Al (99.99% pure, 293 K) by measurement -> thermal conductivity 238 W/(m K)
C (diamond, 300 K) by measurement -> thermal conductivity 2320 W/(m K)
Fe (bcc, 298 K) by measurement -> thermal conductivity 73.2 W/(m K)
CdSnAs2 (I-42d, chalcopyrite) by measurement -> thermal conductivity 7 W/(m K)